Reported measurements

composition & method & saturation moment per atom [μB] \\
\hline
MnFe2O4 (Fd-3m, spinel) & experiment & 0.66 \\